[lab-measured] PrAlO3 (powder, Curie-Weiss fit above 325 K): Curie-Weiss temperature = -90 K
[lab-measured] (Mo0.75Rh0.25)0.99Fe0.01 (hcp, 1% Fe dissolved in the alloy, Curie-Weiss fit after subtracting host susceptibility): Curie-Weiss temperature = -27 K
[lab-measured] VBr2: Curie-Weiss temperature = -400 K
[lab-measured] ErCd (Pm-3m, CsCl type, sample with excess rare earth): Curie-Weiss temperature = 10 K
[lab-measured] Er (fit above 40 K): Curie-Weiss temperature = 40 K
[lab-measured] CrCl3 (P3112): Curie-Weiss temperature = 29 K
[lab-measured] Yb0.9Rh4Sb10.2Sn1.8 (Im-3, filled skutterudite, low-temperature fit): Curie-Weiss temperature = -16 K
[lab-measured] GdNi1.05Al0.95 (P-62m, Fe2P type): Curie-Weiss temperature = 53 K